Laboratory data

[measured] Ba2NaNb5O15 (orthorhombic, 296 K): piezoelectric coefficient d15 = 42 pC/N
[measured] BaTiO3 (ceramic, tetragonal perovskite, poled): piezoelectric coefficient d15 = 270 pC/N
[measured] LiGaO2 (mm2): piezoelectric coefficient d15 = -6.1 pC/N
[measured] BaTiO3 (ceramic, poled ceramic, approximate average value): piezoelectric coefficient d15 = 230 pC/N